Laboratory data

- Er0.7Dy0.3 (basal-plane helix orders first): Néel temperature (experimental) 114 K
- PrB6: Néel temperature (experimental) 6.92 K
- Fe2O3 (crystalline, antiferromagnetic form): Néel temperature (experimental) 950 K
- CeMg3 (Fm-3m, DO3 type): Néel temperature (experimental) 4.1 K
- Tb2O2S: Néel temperature (experimental) 7.7 K
- Cs2CuCl4 (cycloidal order): Néel temperature (experimental) 0.6 K
- Nd2CuO4 (approximate, Cu spin ordering): Néel temperature (experimental) 270 K
- CrB2: Néel temperature (experimental) 86 K
- Fe2O3 (R-3c, hematite, approximate): Néel temperature (experimental) 960 K
- FeGe2 (approximate): Néel temperature (experimental) 270 K
- NiCl2: Néel temperature (experimental) 52.3 K
- MnTe (P63/mmc, NiAs (B8_1) type, abrupt slope change; susceptibility maximum near 325 K): Néel temperature (experimental) 310 K